Measured properties

[measured] BiFeO3 (film, (001)-oriented epitaxial film, approximate): piezoelectric coefficient d33 = 60 pC/N
[measured] BaTiO3 (tetragonal, engineered domains, neutral walls, domain size 6 um, along [111], 298 K): piezoelectric coefficient d33 = 331 pC/N
[measured] PbZr0.4Ti0.6O3 (film, epitaxial c-axis film on Nb-doped SrTiO3 (100), substrate-clamped, along c): piezoelectric coefficient d33 = 45 pC/N
[measured] BeO (hexagonal, 298 K): piezoelectric coefficient d33 = 0.24 pC/N
[measured] Bi4Ti2.95(Mn0.3333Nb0.6667)0.05O12 (ceramic, 298 K): piezoelectric coefficient d33 = 32 pC/N
[measured] BaTiO3 (ceramic, sintered, made by vat photopolymerization): piezoelectric coefficient d33 = 165 pC/N
[measured] LiTaO3 (trigonal, 298 K): piezoelectric coefficient d33 = 9.2 pC/N
[measured] K0.465Na0.465Li0.07NbO3 (ceramic, 298 K): piezoelectric coefficient d33 = 240 pC/N
[measured] BaTi0.89Sn0.11O3 (ceramic, multiphase coexistence composition): piezoelectric coefficient d33 = 1120 pC/N
[measured] (K0.5Na0.5NbO3)0.948(LiSbO3)0.052: piezoelectric coefficient d33 = 286 pC/N
[measured] Ba0.95Ca0.05Ti0.95Zr0.03Sn0.02O3 (ceramic, mixed orthorhombic and tetragonal): piezoelectric coefficient d33 = 360 pC/N
[measured] Sr0.53Ba0.47Nb2O6 (ceramic, tungsten bronze, textured 92%, TGG): piezoelectric coefficient d33 = 84 pC/N